Values from experiment

| composition | defect level above the valence band [meV], measured |
|---|---|
| Ge (acceptor ionization energy, for Zn) | 33 |